Measured properties

compound & method & unit cell \\
\hline
Ho3Al5O12 (Ia-3d, garnet) & experiment & a = 12.011 Å \\
U0.898Zr0.102Al2 (Fd-3m, MgCu2 type (C15)) & experiment & a = 7.75 Å \\
KNa2 (P63/mmc, C14) & experiment & a = 7.5 Å, c = 12.29 Å \\
Pr9.33(SiO4)6O2 (P63/m, powder, apatite) & experiment & a = 9.607 Å, c = 7.073 Å \\
YBa2Cu3O7 (orthorhombic, oxygen content approximate, 7±ε) & experiment & a = 3.823 Å, b = 3.886 Å, c = 11.68 Å \\
Cu2SiS3 (orthorhombic, high-temperature modification) & experiment & c = 6.03 Å \\
CaIn0.5Nb0.5O3 (monoclinic perovskite) & experiment & a = 3.97 Å, b = 3.95 Å, c = 3.97 Å \\
Cu2CoSn3S8 (cubic) & experiment & a = 10.272 Å \\
FeO(OH) (delta) & experiment & a = 2.93 Å, c = 4.49 Å \\
K5Hg7 (orthorhombic) & experiment & a = 10.06 Å, b = 19.45 Å, c = 8.34 Å \\
Ba2As6O11 & experiment & a = 7.059 Å, b = 8.951 Å, c = 5.258 Å \\
Sr0.7Ca0.2La0.1CuO2 (polycrystal, infinite-layer, Ca content approximate (x about 0.2)) & experiment & a = 3.92 Å \\
U50Rh15Ni35 (Fd-3m, NaTl type) & experiment & a = 6.35 Å \\
InPd (Pm-3m, CsCl type) & experiment & a = 3.246 Å \\
Tl2SiS3 (triclinic) & experiment & c = 8.367 Å \\
BaTiO3 (P4mm, powder, tetragonal perovskite, local structure fit to 15 A, 298 K) & experiment & a = 3.999 Å, c = 4.046 Å \\
La1.75Ba1.25Cu2O5.965 (powder, Sr3Ti2O7-derived, tetragonal) & experiment & a = 3.869 Å, c = 20.813 Å \\
DyIn3S6 (orthorhombic) & experiment & a = 3.92 Å, b = 11.69 Å, c = 21.14 Å \\
Yb2(SO4)3(H2O)8 (monoclinic) & experiment & a = 18.103 Å, b = 6.65 Å, c = 13.412 Å \\
PuH2 (fcc) & experiment & a = 5.359 Å \\
Mg6Fe2(OH)16CO3(H2O)4 (sjogrenite, hexagonal, cell with a doubled relative to observed cell) & experiment & a = 6.2 Å, c = 15.57 Å \\
SiC (β (cubic)) & experiment & a = 4.349 Å \\
GdMg3 (BiF3 type (D03)) & experiment & a = 7.31 Å \\
BaSi2O5 (orthorhombic) & experiment & b = 7.693 Å \\
CaY(CO3)2F (synchysite-(Y), natural mineral, some Ce for Y) & experiment & a = 12.039 Å, b = 6.96 Å, c = 18.436 Å \\
Ti0.75Al0.125Ga0.125 (α (hcp), annealed at 1270 C for 3 h) & experiment & c = 4.64 Å \\
OsOF5 (cubic, high-temperature form) & experiment & a = 6.143 Å \\
CrFe (sigma) & experiment & c = 4.544 Å \\
LiCrP2O7 & experiment & a = 4.787 Å, b = 8.005 Å, c = 6.909 Å \\
Se (A8) & experiment & a = 4.366 Å, c = 4.959 Å \\
CsCdBr3 (P63/mmc, RbNiCl3 type) & experiment & a = 7.68 Å, c = 6.73 Å \\
Au (Fm-3m, fcc, 298 K) & experiment & a = 4.078 Å \\